## AlP (F-43m, zincblende)
Measured results
density: 2.38 g/cm³

## CaSO4 (anhydrite, mineral specific gravity)
Measured results
density: 2.97 g/cm³